According to lab measurements, AsS (realgar) has a band gap of 2.5 eV.